GaFeO3 has a band gap of 2.7 eV. BaGeOS2 exhibits a band gap of 4.43 eV.